Experimental results

As measured, PbS (Fm-3m, rock-salt, 300 K) is found to have a band gap of 0.39 eV. As measured, Ga0.471In0.529P (film, CuPt-type ordered, direct; partially ordered regions of epilayer, very low excitation density, photoluminescence) is found to have a band gap of 1.89 eV. As measured, Cu3.71Ba4Ge2Te9 (orthorhombic) is found to have a band gap of 1.0 eV. Cu2S (direct, 300 K) was studied experimentally, and its band gap equals 1.2 eV. SiO2 (amorphous) was studied experimentally, and its band gap equals 9.1 eV. Cu2O (direct, 300 K) was studied experimentally, and its band gap equals 2.0 eV. As measured, ZnO (at high temperatures) is found to have a band gap of 2.62 eV. As measured, GaN (F-43m, film, zincblende, grown on Si) is found to have a band gap of 3.2 eV. NiO was studied experimentally, and its band gap equals 3.8 eV. CdS (film, approximate, n-doped polycrystalline layer) was studied experimentally, and its band gap equals 2.4 eV. As measured, TlSe (tetragonal, indirect, optical absorption) is found to have a band gap of 0.73 eV. As measured, Tl4SiSe4 is found to have a band gap of 1.7 eV.